Experiments find that Ni3Fe (polycrystal, atomically disordered, 298 K) has a saturation magnetostriction of 7 10⁻⁶.